Measured properties

formula, source, density [g/cm³]
"Mn (γ, tetragonal, stabilized at room temperature, 293 K)", measured, 7.2
"YI3 (BiI3 type, doped with 0.5% Ce)", measured, 4.6
"Pb7Sb12S25 (P-1, robinsonite, calculated from cell)", measured, 5.4
Ni5P2, measured, 7.5
Mo (293 K), measured, 10
Ta2Al, measured, 13
"Cr3B4 (Immm, orthorhombic, D7b type, calculated from lattice constants)", measured, 5.8
"NaCaB5O6(OH)6(H2O)5 (ulexite, specific gravity of mineral)", measured, 2
LuMn2O5 (Pbam), measured, 7
"ZrSi2 (orthorhombic, theoretical density)", measured, 4.9
"(NH4)4Mo8O26(H2O)4 (P-1, triclinic)", measured, 3.1
ZrO2 (monoclinic), measured, 5.8
"SiO2 (quartz (hexagonal, high-temperature), form stable above 573 C)", measured, 2.5
NaI (nominal density), measured, 3.7
Nb6Sn5, measured, 8.6
"Tl2SnSe3 (tetragonal, calculated from X-ray cell)", measured, 7.2
"NaCl (Fm-3m, halite, from specific gravity)", measured, 2.2
LiCl (given as relative density), measured, 2.1
"Ag3SbS3 (R3c, pyrargyrite)", measured, 5.8
"FeS2 (P1, pyrite, natural, weakly anisotropic triclinic pyrite)", measured, 5
"SnI4(S8)2 (Fdd2, orthorhombic)", measured, 2.9
"Ba2Zn2Fe12O22 (R-3m, Y-type hexaferrite)", measured, 5.4
"KBrO3 (hexagonal, 298 K)", measured, 3.3
"S (β (monoclinic, S8 rings))", measured, 1.9
"MnO(OH) (P21/c, manganite, specific gravity)", measured, 4.3
"ZnFe2O4 (Fd-3m, spinel, specific gravity)", measured, 5.3
"SiO2 (β-tridymite, 473 K)", measured, 2.2
"Rb2KPdF6 (I4/mmm, tetragonal, 298 K)", measured, 4
"SiO2 (tridymite, printed as specific gravity)", measured, 2.3
"La (Im-3m, γ, bcc, phase stable above 868 C)", measured, 6
"Na8K3Fe(SO4)6(OH)2(H2O)10 (R-3, ungemachite)", measured, 2.3
MnCl2 (298 K), measured, 3